Measured properties

As measured, TiO2 (rutile, 298 K) is found to have a bulk modulus of 216 GPa.
As measured, KCl0.402Br0.598 (adiabatic, 373 K) is found to have a bulk modulus of 15.89 GPa.
NaI (polycrystal, cubic, polycrystal average from single-crystal data, 293 K) was studied experimentally, and its bulk modulus equals 15 GPa.
SrF2 (from single-crystal elastic constants, 300 K) was studied experimentally, and its bulk modulus equals 69.9 GPa.
AgGaSe2 (I-42d, chalcopyrite) was studied experimentally, and its bulk modulus equals 59.8 GPa.
RbBr (adiabatic, 298 K) was studied experimentally, and its bulk modulus equals 13.81 GPa.
As measured, ZnTe (F-43m, zincblende, low-temperature limit) is found to have a bulk modulus of 52.8 GPa.
As measured, Tm2O3 (C-type cubic, B0' = 4) is found to have a bulk modulus of 154.5 GPa.
As measured, RbCl (from single-crystal elastic constants, 222 K) is found to have a bulk modulus of 16.9 GPa.
As measured, LiNbO3 is found to have a bulk modulus of 105.8 GPa.
As measured, InP (F-43m, zincblende) is found to have a bulk modulus of 72 GPa.
As measured, Ne (solid) is found to have a bulk modulus of 1.1 GPa.
MgO (from single-crystal elastic constants, 73 K) was studied experimentally, and its bulk modulus equals 164.6 GPa.
KCl (Fm-3m, rock salt, adiabatic, from single-crystal elastic constants, 298 K) was studied experimentally, and its bulk modulus equals 18.3 GPa.
As measured, AlN (P63mc, wurtzite) is found to have a bulk modulus of 211 GPa.
Cu0.9484Si0.0516 was studied experimentally, and its bulk modulus equals 132.8 GPa.
SiO2 (polycrystal, trigonal, isotropic average from single-crystal data, 293 K) was studied experimentally, and its bulk modulus equals 38 GPa.
As measured, Zn (isothermal, 300 K) is found to have a bulk modulus of 58.4 GPa.
Ni (hard temper, typical value, 293 K) was studied experimentally, and its bulk modulus equals 187.6 GPa.
As measured, Mg2SiO4 (Pnma, forsterite, isothermal, 298 K) is found to have a bulk modulus of 129 GPa.
As measured, Cr2SiO4 (Fddd, thenardite structure) is found to have a bulk modulus of 94.7 GPa.
As measured, Mo3Al2C (P4132, polycrystal, β-Mn type, Birch equation of state fit, B0' = 2.3, 298 K) is found to have a bulk modulus of 221 GPa.
CsBr (from single-crystal elastic constants, 300 K) was studied experimentally, and its bulk modulus equals 15.4 GPa.
As measured, Ar (solid, low temperature, not extrapolated to 0 K) is found to have a bulk modulus of 1.6 GPa.
As measured, Pd (Fm-3m, fcc) is found to have a bulk modulus of 184 GPa.
As measured, B (α, B' fixed at 4, to 5 GPa) is found to have a bulk modulus of 213 GPa.
As measured, Zn (P63/mmc, hcp, isothermal) is found to have a bulk modulus of 59.8 GPa.
MgO (Fm-3m, rock salt, adiabatic, from single-crystal elastic constants, 300 K) was studied experimentally, and its bulk modulus equals 162.23 GPa.
Ni was studied experimentally, and its bulk modulus equals 177.3 GPa.
Pb (approximate average value) was studied experimentally, and its bulk modulus equals 50 GPa.
CaS (oldhamite) was studied experimentally, and its bulk modulus equals 56.7 GPa.
As measured, Mg2SiO4 (forsterite, isothermal) is found to have a bulk modulus of 123 GPa.